Measured properties

| compound | density [g/cm³], experimental |
|---|---|
| Fe2(SO4)3 (specific gravity at 60/60 F) | 3.097 |
| CsGa(SO4)2(H2O)12 (Pa-3, alum (H4_13)) | 2.113 |
| Sc2O3 (Ia-3, cubic) | 3.85 |
| Pd3S (Ama2) | 9.58 |
| NiCl2 (298 K) | 3.55 |
| In (I4/mmm, face-centred tetragonal, 293.2 K) | 7.3 |
| Pu (δ', high-temperature phase) | 16 |
| SrTb2Se4 (Pnma, CaFe2O4 type) | 6.14 |
| PbSO4 (anglesite, specific gravity of mineral) | 6.38 |
| TaN (hexagonal, theoretical (X-ray) density) | 14.36 |
| B (rhombohedral, 293 K) | 2.3 |
| Ba5Ga2SiO4S6 (monoclinic, calculated from X-ray cell) | 4.327 |
| Ag7GeSe5I (cubic, calculated from X-ray cell, 475 K) | 6.626 |
| Ti3Li2CoO8 (ordered spinel) | 3.89 |
| KCl (cubic, specific gravity) | 1.984 |
| AlN (hexagonal, 298 K) | 3.255 |